S (at 3000 nm, polished surface) by measurement -> reflectance 8 %
Sb (at 630 nm) by measurement -> reflectance 70 %
PbTe (Fm-3m, at 580 nm, altaite) by measurement -> reflectance 68 %
Bi2Te3 (at 589 nm, tellurobismuthite) by measurement -> reflectance 64 %
CuPb13Sb7S24 (meneghinite, in air, upper value of bireflectance) by measurement -> reflectance 46 %
RhNiAs (P4/nmm, at 650 nm, zaccariniite, Cu2Sb type, R2, synthetic) by measurement -> reflectance 54 %
Pb10Ag3Sb11S28 (Pnma, at 640 nm, owyheeite, R1, lower of two polarisations) by measurement -> reflectance 36 %
Rh (at 400 nm) by measurement -> reflectance 74 %
Cu (at 2000 nm, commercial copper, polished) by measurement -> reflectance 96 %
Au0.687Ag0.313 (at 541 nm, 800 fine) by measurement -> reflectance 83 %
Pt (at 600 nm, polished surface) by measurement -> reflectance 64 %
Ag (film, at 650 nm, freshly evaporated opaque coating) by measurement -> reflectance 96 %
Fe2O3 (R-3c, at 650 nm, hematite, in the basal plane) by measurement -> reflectance 26 %
ZrO2 (at 589 nm, baddeleyite, minimum over orientations, anisotropic) by measurement -> reflectance 13 %
AuAgTe4 (P2/c, at 580 nm, sylvanite, R2, higher-reflectance polarisation, polished section) by measurement -> reflectance 62 %
Cu2S (Aem2, chalcocite, orthorhombic, red light, mean value) by measurement -> reflectance 23 %
Cu2FeSnS4 (I-42m, at 580 nm, stannite, R1, lower of two polarised values, natural mineral) by measurement -> reflectance 29 %
V7S8 (P3221, at 589 nm, eliopoulosite, Ro, natural, about 6% Ni, Fe, Co, Mo for V, in the basal plane) by measurement -> reflectance 40 %
Rh (film, at 10000 nm) by measurement -> reflectance 98 %
Ni4.77As2 (at 640 nm, orcelite, polished section) by measurement -> reflectance 56 %
Al2O3 (at 12000 nm, sapphire) by measurement -> reflectance 83 %
MgAl2O4 (Fd-3m, at 546 nm, spinel, natural mineral, in air) by measurement -> reflectance 6.9 %
Cu (film, at 1938 nm) by measurement -> reflectance 98 %
Cu (film, at 1060 nm, evaporated and measured in high vacuum, 298 K) by measurement -> reflectance 98 %